Experimental results

[experimental] LiOH (298 K): heat capacity = 11.9 cal/(mol K)
[experimental] MgO: heat capacity = 8.38 cal/(mol K)
[experimental] Al (tabulated as Cv, said usable as Cp, 300 K): heat capacity = 5.8 cal/(mol K)
[experimental] KClO4 (287 to 318 K): heat capacity = 26.3 cal/(mol K)
[experimental] AlBr3 (298 K): heat capacity = 24.022 cal/(mol K)
[experimental] MnS (α, 298.15 K): heat capacity = 11.94 cal/(mol K)
[experimental] NaCNO (298 K): heat capacity = 20.7 cal/(mol K)
[experimental] La2Mg3(NO3)12(H2O)24 (298 K): heat capacity = 483.2 cal/(mol K)
[experimental] Fe3O4 (300 K): heat capacity = 36 cal/(mol K)
[experimental] KBr (298 K): heat capacity = 12.82 cal/(mol K)
[experimental] BaCO3 (witherite, 298 K): heat capacity = 20.4 cal/(mol K)
[experimental] Ca3Al2Si3O12 (298 K): heat capacity = 79 cal/(mol K)
[experimental] Pd (293 K): heat capacity = 6.295 cal/(mol K)
[experimental] Ag (previously melted, rapidly cooled, 273 K): heat capacity = 6 cal/(mol K)
[experimental] DyCl3(H2O)6 (298 K): heat capacity = 82.7 cal/(mol K)
[experimental] FeCr2O4 (chromite, 298 K): heat capacity = 31.9 cal/(mol K)
[experimental] BaCl2(H2O)2 (constant value given for the range, 273 to 307 K): heat capacity = 37.3 cal/(mol K)
[experimental] BaCl2(H2O)1 (constant value given for the range, 273 to 307 K): heat capacity = 28.2 cal/(mol K)
[experimental] BeCl2 (β, 298 K): heat capacity = 14.92 cal/(mol K)
[experimental] PbI2 (298 K): heat capacity = 19.2 cal/(mol K)
[experimental] K2PtCl6 (298 K): heat capacity = 49.26 cal/(mol K)
[experimental] MgO (periclase, macrocrystal, 298.15 K): heat capacity = 8.88 cal/(mol K)
[experimental] Ag2HgI4 (298 K): heat capacity = 47.4 cal/(mol K)
[experimental] LiCl (298 K): heat capacity = 12 cal/(mol K)